Measured properties

formula	unit cell (experimental)
Ni50Mn25Ga24Fe1 (Fm-3m, polycrystal, L2_1 austenite, as-spun fibre, nominal composition, 298 K)	a = 5.829 Å
BaSrCu3O4Cl2 (I4/mmm, polycrystal, 298 K)	a = 5.497 Å, c = 13.23 Å
Nb (Im-3m, bcc)	a = 3.304 Å
BAsO4 (I-4)	a = 4.458 Å, c = 6.796 Å
Pb2Cu(AsO4)(MoO4)(OH) (molybdofornacite)	a = 8.1 Å, b = 5.946 Å, c = 17.65 Å
Ta2O5 (β-orthorhombic (low-temperature))	c = 3.89 Å
LuTiO3 (orthorhombic)	a = 5.274 Å, b = 5.633 Å, c = 7.58 Å
LiCu2Ge	a = 5.892 Å
Zr0.97Er0.06O2.03 (ceramic, tetragonal, fluorite-type face-centred cell)	a = 5.085 Å, c = 5.161 Å
PrV2Al20 (Fd-3m, CeCr2Al20 type)	a = 14.58 Å
Cu2HgSiTe4 (tetragonal)	a = 6.095 Å
PdSc2 (Fd-3m, E9_3)	a = 12.442 Å
Ti7O13 (polycrystal, triclinic Magneli phase, triclinic, alpha 66.35, beta 56.94, gamma 107.92 deg; phase in carbon-containing composite)	a = 5.526 Å, b = 7.15 Å, c = 38.25 Å
HoZn3 (YZn3 type)	a = 6.697 Å, b = 4.365 Å, c = 10.099 Å
Ca2Na2La6Si4P2O24(OH)2 (P63/m, apatite)	a = 9.62 Å, c = 7.11 Å
Mg3Si2O5(OH)4 (orthochrysotile 2Orc1)	a = 5.34 Å, b = 9.25 Å, c = 14.63 Å
Ag2S (acanthite, monoclinic, 298 K)	a = 4.229 Å, b = 6.931 Å, c = 7.862 Å
Ni3B (Fe3C type)	a = 4.389 Å, b = 5.211 Å, c = 6.619 Å
MoB2 (P6/mmm, C32, 68 at% B)	a = 3.04 Å, c = 3.06 Å
Zn2(OH)2SO4	a = 4.937 Å, b = 6.231 Å, c = 14.376 Å
TmOI (P4/nmm, PbFCl type)	a = 3.895 Å, c = 9.184 Å
YBa2Cu3O6.81 (film, c-oriented on MgO, oxygen content inferred from c)	c = 11.71 Å
RbPdF3 (Pm-3m, cubic perovskite)	a = 4.298 Å
NaBi3O4I2 (I4/mmm, LiBi3O4Cl2 type)	a = 3.998 Å, c = 13.34 Å